MnUO4 (Imma, orthorhombic Ibmm) by measurement -> magnetic order antiferromagnetic
CrGeTe3 (measured with Pt overlayer) by measurement -> magnetic order ferromagnetic
Ce0.8La0.2Ru2Si2 (incommensurate) by measurement -> magnetic order antiferromagnetic
Sm0.4Lu0.5Y1.2Ca0.9Ge0.9Fe4.1O12 (Ia-3d, film, garnet) by measurement -> magnetic order ferrimagnetic
CeP (Fm-3m, NaCl type) by measurement -> magnetic order antiferromagnetic
HoGaO3 (orthorhombic) by measurement -> magnetic order antiferromagnetic
UNi0.75Fe0.25Al (P-62m, ZrNiAl type, weak ferromagnetism) by measurement -> magnetic order ferromagnetic
Er2Ti2O7 (pyrochlore) by measurement -> magnetic order antiferromagnetic
CoO (type II fcc order) by measurement -> magnetic order antiferromagnetic
Rb2Co0.7Mg0.3F4 by measurement -> magnetic order antiferromagnetic
Ni0.4Fe0.6 by measurement -> magnetic order ferromagnetic
Mn (I-43m, α) by measurement -> magnetic order antiferromagnetic
Sr2FeReO6 (double perovskite) by measurement -> magnetic order ferrimagnetic
MnGeN2 by measurement -> magnetic order antiferromagnetic
FeRh (Pm-3m, B2, ground state; ferromagnetic above about 350 K) by measurement -> magnetic order antiferromagnetic
Ni3Pt (cubic, ordered) by measurement -> magnetic order ferromagnetic
LaFeAsO (stripe type) by measurement -> magnetic order antiferromagnetic
Zn0.9Mn0.1O (film) by measurement -> magnetic order ferromagnetic
CaCu3Pt4O12 (quadruple perovskite) by measurement -> magnetic order antiferromagnetic
Cr2O3 (R-3c, corundum) by measurement -> magnetic order antiferromagnetic
FePt (P4/mmm, film, L1_0) by measurement -> magnetic order ferromagnetic
Ni3Mn (atomically ordered alloy) by measurement -> magnetic order ferromagnetic
EuFe2P2 (I4/mmm, ThCr2Si2 type) by measurement -> magnetic order ferromagnetic
NiO (rocksalt, spins ferromagnetic in (111) planes, adjacent planes antiparallel) by measurement -> magnetic order antiferromagnetic
FeBr2 (ferromagnetic layers coupled antiferromagnetically, metamagnetic) by measurement -> magnetic order antiferromagnetic
GdNi2B2C by measurement -> magnetic order antiferromagnetic
FeOOH (β, akaganéite) by measurement -> magnetic order antiferromagnetic
HoCo2Ge2 (I4/mmm, CeAl2Si2 type) by measurement -> magnetic order antiferromagnetic
LaFe11.7Si1.3 (Fm-3c, NaZn13 type) by measurement -> magnetic order ferromagnetic
Cs2CuF4 (K2NiF4 type) by measurement -> magnetic order ferromagnetic
Bi1.95Mn0.05Te3 by measurement -> magnetic order ferromagnetic
Ca0.85Sr0.15CuO2 (powder, tetragonal) by measurement -> magnetic order antiferromagnetic